Values from experiment

Experiment gives Fe3P (middle-field of three Fe sites, for Fe, 90 K) a hyperfine field of 265 kOe.
Experiments find that CuFe2O4 (tetragonal spinel, B site, for Fe, 298 K) has a hyperfine field of 538 kOe.
Experiment gives FeCl2(H2O)4 (component along local x axis, for Fe) a hyperfine field of 440 kOe.
Experiment gives Fe3.6Ni0.4N (corner A site, for Fe) a hyperfine field of 363 kOe.
Experiment gives Y2Fe17 (transferred field at Y site, printed as negative, for Y) a hyperfine field of 204 kOe.
Experiment gives Fe2O3 (R-3c, hematite (α), with Morin transition, for Fe, 77 K) a hyperfine field of 542 kOe.
Experiment gives Sr2.5Ca11.5Cu24O41 (transferred field at non-magnetic chain Cu3+ (B') site, below Neel temperature, for Cu) a hyperfine field of 1.1 kOe.
Experiment gives Fe5PB2 (component with 10% relative intensity, for Fe) a hyperfine field of 182 kOe.
Experiments find that Fe0.88Ru0.12 (Im-3m, film, bcc, average of distribution, sputter-deposited, for Fe, 290 K) has a hyperfine field of 315 kOe.
Experiment gives Fe0.5Co0.5TiO3 (ilmenite, for Fe, 4.2 K) a hyperfine field of 93 kOe.
Experiment gives GdMn2Si2 (for Gd, 4.1 K) a hyperfine field of 243 kOe.
Experiment gives FeOOH (β, for Fe, 80 K) a hyperfine field of 445 kOe.
Experiments find that Fe(OH)3 (site 2 of two about equally occupied sites, for Fe, 4.2 K) has a hyperfine field of 437 kOe.
Experiment gives YbCrO3 (Pnma, powder, orthorhombically distorted perovskite, component along EFG principal axis only, zero external field, for Yb, 4.2 K) a hyperfine field of 60 kOe.
Experiments find that Fe3O4 (lower-field of two non-identical sites, for Fe) has a hyperfine field of 450 kOe.
Experiment gives Fe3O4 (Fd-3m, magnetite, octahedral site, for Fe, 300 K) a hyperfine field of 460 kOe.